Experimental results

compound & method & formation enthalpy [kcal/mol] \\
\hline
KNH2 (298 K) & experiment & -28.3 \\
UO2 (298 K) & experiment & -259.3 \\
ThC0.91 (298 K) & experiment & -28.4 \\
PdS (298 K) & experiment & -16.9 \\
UO2(NO3)2(H2O) (298 K) & experiment & -404.8 \\
UOBr3 (298 K) & experiment & -235.9 \\
Na2U2O7(H2O)1.5 (298 K) & experiment & -880 \\
AgI & experiment & -13.8 \\